composition & method & unit cell \\
\hline
Mg2GeS4 (orthorhombic) & experiment & a = 12.84 Å \\
LiYF4 (I41/a, scheelite) & experiment & a = 5.168 Å, c = 10.736 Å \\
Mg5(CO3)4(OH)2(H2O)4 (hydromagnesite) & experiment & a = 10.105 Å, b = 8.954 Å, c = 8.378 Å \\
Cr5S6 (hexagonal) & experiment & a = 5.98 Å, c = 11.51 Å \\
Ta2O5 (α-hexagonal (high-temperature)) & experiment & c = 11.7 Å \\
Al2O3 (ι) & experiment & a = 7.73 Å, b = 7.78 Å, c = 2.92 Å \\
Ho (P63/mmc, polycrystal, hcp, 293 K) & experiment & c = 5.619 Å \\
Na2RbC60 (Pa-3, sc) & experiment & a = 14.097 Å \\
NiP (oP16) & experiment & a = 6.05 Å, b = 4.88 Å, c = 6.89 Å \\
Li2B4O7 & experiment & a = 9.479 Å \\
UAlMn (P63/mmc, MgZn2 type (C14)) & experiment & a = 5.21 Å \\
Li (P63/mmc, α, hcp) & experiment & a = 3.111 Å \\